compound	density (experimental) [g/cm³]
OsGe2 (monoclinic)	11.9
(ZrO2)0.97(Y2O3)0.03 (ceramic, tetragonal)	6
U3Si	15.58
Ca3Si(OH)6(CO3)(SO4)(H2O)12 (thaumasite)	1.91
Rb4Ge4Se10 (calculated from X-ray cell)	4.04
MoSi2 (C11 tetragonal)	6.3
BaY2F8	4.97
CdFe2O4 (Fd-3m, spinel)	5.76
Be (printed as specific gravity)	1.848
KAl3Si3O10(OH)2 (muscovite, 298 K)	2.844
AlPO4 (Cmc21, AlPO4-8 (AET), framework density of microporous crystal, excluding adsorbed water)	1.8
H6TeO6 (cubic)	2.99